## Ag (for O, 680 to 1140 K)
Experimental results
diffusion prefactor D0: 0.00366 cm²/s